| Material | $E_g$ (eV) |
|---|---|
| Hg3Se2Br2 | 2.22 |
| HgMg | 0 |